Values from experiment

[lab-measured] K2FeF4: Néel temperature = 67 K
[lab-measured] NiO: Néel temperature = 522 K
[lab-measured] Fe2TeO6 (powder, maximum temperature of magnetoelectric effect): Néel temperature = 210 K
[lab-measured] Rb2FeF4 (I4/mmm, K2NiF4 type): Néel temperature = 56.3 K
[lab-measured] ScMnO3 (hexagonal): Néel temperature = 120 K
[lab-measured] YbMnO3 (hexagonal, Mn3+ moment ordering): Néel temperature = 87.3 K
[lab-measured] Bi0.9Ba0.1Fe0.9Ti0.1O3 (approximate; weakly ferromagnetic, transition labelled TC): Néel temperature = 650 K
[lab-measured] YbCrO3 (perovskite): Néel temperature = 118 K